Experimental results

## SiO2 (quartz, millimetre-wave frequencies; birefringent crystal, greatest principal value)
Experimental results
refractive index: 2.15

## CeO2 (film, at 2000 nm, coating material, approximate wavelength (near infrared))
Experimental results
refractive index: 2.2

## AgI (P63mc, at 589 nm, wurtzite (B4), along c)
Experimental results
refractive index: 2.229

## UO2Mo2O7(H2O)3 (at 589 nm, iriginite, middle principal value)
Experimental results
refractive index: 1.82

## RbBF4 (at 589 nm, orthorhombic)
Experimental results
refractive index: 1.333

## KCa4(Si4O10)2F(H2O)8 (at 589 nm, apophyllite, natural mineral)
Experimental results
refractive index: 1.54

## CdGeAs2 (amorphous, zero-frequency limit, electronic part only, 298 K)
Experimental results
refractive index: 3.83

## CdO (at 671 nm, cubic, lithium line)
Experimental results
refractive index: 2.49

## Sr(OH)2(H2O)8 (P4/mmm, in the basal plane)
Experimental results
refractive index: 1.499

## BaAl2(PO4)2(OH)2 (P-1, at 589 nm, jagowerite, least principal value)
Experimental results
refractive index: 1.672

## Mg2(B6O7(OH)6)2(H2O)9 (at 589 nm, mcallisterite, along c)
Experimental results
refractive index: 1.465

## Al2SiO4F2 (at 589 nm, topaz, natural topaz from greisen, middle principal value)
Experimental results
refractive index: 1.611

## Ca8Al4(Al4Si5)O12(OH)36(H2O)10 (P21/m, at 589 nm, vertumnite, greatest principal value)
Experimental results
refractive index: 1.541

## Cu5As4O15(H2O)9 (at 589 nm, lindackerite)
Experimental results
refractive index: 1.662

## NaAlSi2O6 (at 589 nm, jadeite, least principal value)
Experimental results
refractive index: 1.651

## Si3N4 (amorphous, film, CVD)
Experimental results
refractive index: 2.01

## SiO2 (at 589 nm, γ-tridymite (low, orthorhombic), least principal value)
Experimental results
refractive index: 1.469

## GaAs (F-43m, at 1240 nm, zincblende)
Experimental results
refractive index: 3.45

## Be3Al2Si6O18 (P6/mcc, at 589 nm, beryl, hydrothermally grown, contains channel water and Na, along c, 298 K)
Experimental results
refractive index: 1.579

## NaAlSi2O6(H2O) (Ia-3d, at 589 nm, analcime)
Experimental results
refractive index: 1.487

## CaMg0.931Ti0.069Al0.137Si1.863O6 (at 589 nm, clinopyroxene, greatest principal value)
Experimental results
refractive index: 1.711

## HFe(SO4)2(H2O)4 (Pnma, at 589 nm, rhomboclase, middle principal value)
Experimental results
refractive index: 1.553

## ZnS (polycrystal, nominal value for infrared window)
Experimental results
refractive index: 2.2

## TlBr (film, near-infrared)
Experimental results
refractive index: 2.39